Measured properties

[measured] BaO (Fm-3m, rock salt): melting point = 2000 °C